ScAlAu₂ has a band gap of 0 eV. It is a metal. Eg(AuTeI) = 0.9 eV. AuTh₂ has no band gap: it is a metal. For La₂Au₃Sn₆, the band gap is zero. SrAuSi₃ is metallic, so its band gap is 0 eV. AuSe is known to have a band gap of about 0.6 eV.